Laboratory data

Measurements on Ba2NaNb5O15 (at 488 nm, middle principal value, 293 K) yield a refractive index of 2.397.

Measurements on MgCO3 (at 589 nm, magnesite, in the basal plane) yield a refractive index of 1.7.

Measurements on KAl2(PO4)2(OH)(H2O)0.5 (at 589 nm, least principal value) yield a refractive index of 1.565.

Measurements on C (Fd-3m, at 8000 nm, diamond) yield a refractive index of 2.381.

Measurements on KGd(WO4)2 (at 800 nm) yield a refractive index of 2.02.

By experiment, one obtains for CsBr (infrared window material, rounded) a refractive index of 1.7.

By experiment, one obtains for Mn2P2O7 (at 589 nm, middle principal value) a refractive index of 1.704.

By experiment, one obtains for LiOH (at 589 nm, along c) a refractive index of 1.452.

Measurements on Al (at 206.6 nm, 298 K) yield a refractive index of 0.13.

Measurements on La2(CO3)3(H2O)8 (at 589 nm, lanthanite, least principal value) yield a refractive index of 1.52.

By experiment, one obtains for NH4H2PO4 (at 1060 nm, along c, 293 K) a refractive index of 1.47.

Measurements on CaSiO3 (at 589 nm, monoclinic Ca3Si3O9, least principal value) yield a refractive index of 1.61.